Laboratory data

Researchers measured InN and found that its density is 6.9 g/cm³.

Researchers measured ZrH1.87 and found that its density is 5.6 g/cm³.

Researchers measured CoSO4(H2O)7 (bieberite, 298 K) and found that its density is 1.9 g/cm³.

Researchers measured SiC (theoretical density) and found that its density is 3.2 g/cm³.

When Co(NH3)6(NO3)3 is measured, the density is 1.8 g/cm³.

When V3B2 (P4/mbm, U3Si2 type) is measured, the density is 5.6 g/cm³.

Researchers measured Zr (P63/mmc, alpha, hcp) and found that its density is 6.5 g/cm³.

When Mg (solid at melting point, 923 K) is measured, the density is 1.6 g/cm³.

Researchers measured PbZnSiO4 (larsenite, natural mineral, specific gravity) and found that its density is 5.9 g/cm³.

Researchers measured Ti60Zr5Be18Cu9Ni8 (amorphous, bulk metallic glass) and found that its density is 4.9 g/cm³.

When Al2Si2O5(OH)4 (dickite) is measured, the density is 2.6 g/cm³.

When Co (P63/mmc, hcp, X-ray density, zone refined, annealed) is measured, the density is 8.8 g/cm³.

Researchers measured Na3PO4(H2O)12 and found that its density is 1.6 g/cm³.

When S4N4 (monoclinic, 288 K) is measured, the density is 2.2 g/cm³.

Researchers measured Ba0.56Sr0.44ZrO3 (theoretical density from XRD) and found that its density is 5.9 g/cm³.

When SiO2 (low quartz, 823 K) is measured, the density is 2.6 g/cm³.

When Ru (film, hexagonal, 57.5 nm polycrystalline film, atomic layer deposition) is measured, the density is 12 g/cm³.

Researchers measured Zn3N2 (Ia-3, cubic D5_3 type) and found that its density is 6.2 g/cm³.

Researchers measured Al(OH)3 (P-31m, bayerite) and found that its density is 2.5 g/cm³.

When ZrO2 (ceramic, tetragonal, Y2O3-stabilised (Y-TZP)) is measured, the density is 6 g/cm³.

Researchers measured Cu2ZnSiS4 (orthorhombic wurtz-stannite, observed) and found that its density is 3.9 g/cm³.

Researchers measured CaLu2Te4 (rhombohedral) and found that its density is 6.4 g/cm³.

When MgAl2O4 (spinel, natural gem, specific gravity) is measured, the density is 3.6 g/cm³.

Researchers measured HgI2 (α, tetragonal, red, 293 K) and found that its density is 6.4 g/cm³.

Researchers measured PrSi2 (β) and found that its density is 5.6 g/cm³.

When (NPF2)4 (293 K) is measured, the density is 2.2 g/cm³.

When Dy (listed as specific gravity) is measured, the density is 8.5 g/cm³.

When KCoO2 (P4/nmm, powder, tetragonal, directly measured, not X-ray density) is measured, the density is 3.6 g/cm³.

When TeI (C2/m, β, observed density) is measured, the density is 5.6 g/cm³.

Researchers measured C (diamond, pore-free) and found that its density is 3.5 g/cm³.

When NaI (0.1% Tl-doped, specific gravity) is measured, the density is 3.7 g/cm³.

When CoAs2 (monoclinic, 298 K) is measured, the density is 7.2 g/cm³.